Mg2P2O7 (monoclinic) by measurement -> standard entropy 155 J/(mol K)
Mo2B (tetragonal, 298 K) by measurement -> standard entropy 53 J/(mol K)
P (red, 298 K) by measurement -> standard entropy 23 J/(mol K)
KCr(SO4)2 (trigonal) by measurement -> standard entropy 240 J/(mol K)
ZrO2 (P21/c, baddeleyite, 298.15 K) by measurement -> standard entropy 50 J/(mol K)
Au (298 K) by measurement -> standard entropy 47 J/(mol K)
WO2 (298 K) by measurement -> standard entropy 51 J/(mol K)
SrBr2 by measurement -> standard entropy 144 J/(mol K)